Laboratory data

Ta (296.8 K) was studied experimentally, and its nanoindentation hardness equals 1.59 GPa.

As measured, Al2O3 ((111) face, sapphire) is found to have a nanoindentation hardness of 25.9 GPa.